## Al66.8Pd21.2Ru12 (Fm-3, 1/0 cubic approximant, doubled cubic cell)
Measured results
unit cell: a = 15.606 Å